{"formula": "(Bi0.5Na0.5TiO3)0.91(BaTi0.942Zr0.058O3)0.09", "source": "experimental", "piezoelectric coefficient d33 [pC/N]": 147}
{"formula": "Bi0.47Na0.4371Ag0.0329Ba0.06TiO3 (ceramic, poled ceramic, 298 K)", "source": "experimental", "piezoelectric coefficient d33 [pC/N]": 165}
{"formula": "(K0.48Na0.52Nb0.95Ta0.05O3)0.94(BaZrO3)0.06 (ceramic, coexisting rhombohedral and orthorhombic phases)", "source": "experimental", "piezoelectric coefficient d33 [pC/N]": 193}
{"formula": "(Bi0.5Na0.5)0.94Ba0.06TiO3 (ceramic)", "source": "experimental", "piezoelectric coefficient d33 [pC/N]": 117}
{"formula": "Pb(Zn0.33333Nb0.66667)0.92Ti0.08O3 (along [111], 298 K)", "source": "experimental", "piezoelectric coefficient d33 [pC/N]": 84}
{"formula": "Ba2TiSi2O8 (fresnoite, tetragonal)", "source": "experimental", "piezoelectric coefficient d33 [pC/N]": 12}
{"formula": "Ba(NO2)2(H2O)", "source": "experimental", "piezoelectric coefficient d33 [pC/N]": 3.3}
{"formula": "Na0.5Bi4.5Ti4O15 (ceramic, bismuth layer-structured, poled ceramic, 298 K)", "source": "experimental", "piezoelectric coefficient d33 [pC/N]": 18}
{"formula": "K0.5Na0.5NbO3 (ceramic, 98% dense)", "source": "experimental", "piezoelectric coefficient d33 [pC/N]": 107}
{"formula": "Pb(Zn0.3333Nb0.6667)0.92Ti0.08O3 (perovskite, effective coefficient along cut direction, along [111])", "source": "experimental", "piezoelectric coefficient d33 [pC/N]": 82}
{"formula": "Ba0.85Ca0.15Ti0.90Zr0.10O3 (ceramic, perovskite, molten-salt powder, 94% dense, grains over 20 um)", "source": "experimental", "piezoelectric coefficient d33 [pC/N]": 604}
{"formula": "Hf0.5Zr0.5O2 (film, effective, converse effect, ALD film)", "source": "experimental", "piezoelectric coefficient d33 [pC/N]": -0.3}
{"formula": "K0.4365Na0.5335Li0.03Nb0.8Ta0.2O3 (ceramic, poled, sintered 1140 C 2 h)", "source": "experimental", "piezoelectric coefficient d33 [pC/N]": 185}
{"formula": "PbZr0.45Ti0.55O3 (film, oriented film on substrate, along [111])", "source": "experimental", "piezoelectric coefficient d33 [pC/N]": 50}
{"formula": "Pb0.988(Ti0.48Zr0.52)0.976Nb0.024O3 (ceramic, tetragonal perovskite, poled ceramic)", "source": "experimental", "piezoelectric coefficient d33 [pC/N]": 374}
{"formula": "Bi0.62Pb0.38Mg0.31Ti0.69O3 (ceramic, poled, sintered at 1075 C)", "source": "experimental", "piezoelectric coefficient d33 [pC/N]": 237}
{"formula": "ZnO", "source": "experimental", "piezoelectric coefficient d33 [pC/N]": 12}
{"formula": "ZnO (P63mc, wurtzite)", "source": "experimental", "piezoelectric coefficient d33 [pC/N]": 11}
{"formula": "Ag3AsS3 (proustite)", "source": "experimental", "piezoelectric coefficient d33 [pC/N]": 30}
{"formula": "BaTiO3 (orthorhombic, engineered domain configuration, [111]c poled, field below 10 kV/cm, maximum vs temperature, along [111], 203 K)", "source": "experimental", "piezoelectric coefficient d33 [pC/N]": 260}
{"formula": "K0.40Na0.60NbO3 (unpoled, grown with internal stress, maximum value, 298 K)", "source": "experimental", "piezoelectric coefficient d33 [pC/N]": 1500}
{"formula": "Ba0.95Ca0.05Ti0.90Sn0.10O3 (ceramic, approximate value, poled, rhombohedral-pseudocubic-orthorhombic phase coexistence, sintered at 1480 C)", "source": "experimental", "piezoelectric coefficient d33 [pC/N]": 630}
{"formula": "ZnO (representative bulk value)", "source": "experimental", "piezoelectric coefficient d33 [pC/N]": 12}
{"formula": "Na0.506K0.44Li0.0594Nb0.95Sb0.05O3 (ceramic)", "source": "experimental", "piezoelectric coefficient d33 [pC/N]": 243}
{"formula": "Pb0.988(Ti0.48Zr0.52)0.976Nb0.024O3 (ceramic, poled)", "source": "experimental", "piezoelectric coefficient d33 [pC/N]": 374}
{"formula": "Ba0.85Ca0.15Ti0.9Zr0.1O3 (rhombohedral-tetragonal coexistence, with 0.04 wt% CeO2 added)", "source": "experimental", "piezoelectric coefficient d33 [pC/N]": 600}
{"formula": "Na0.5Bi0.5TiO3 (R3m, rhombohedral perovskite, poled, along [001], 298 K)", "source": "experimental", "piezoelectric coefficient d33 [pC/N]": 80}
{"formula": "Ba0.865Ca0.135Zr0.11Ti0.89O3 (ceramic, approximate value, 20-40 C, poled ceramic, 298 K)", "source": "experimental", "piezoelectric coefficient d33 [pC/N]": 360}
{"formula": "Na0.5K0.5NbO3 (film, orthorhombic, effective, film transferred to polymer substrate)", "source": "experimental", "piezoelectric coefficient d33 [pC/N]": 120}
{"formula": "BaTiO3 (poled, hydrothermally synthesized)", "source": "experimental", "piezoelectric coefficient d33 [pC/N]": 460}
{"formula": "Na0.423Bi0.423Ba0.054Sr0.1TiO3 (ceramic, perovskite, poled ceramic, 298 K)", "source": "experimental", "piezoelectric coefficient d33 [pC/N]": 82}
{"formula": "BaTiO3 (tetragonal, multidomain, [111] poled, domain size over 50 um, electric field after low uniaxial stress, along [111])", "source": "experimental", "piezoelectric coefficient d33 [pC/N]": 230}